Na0.5Bi2.5Nb2O9 (Eg = 3.46 eV) is a wide-gap material.

K₃GeS₃(OH)(H₂O) has a 3.7 eV band gap.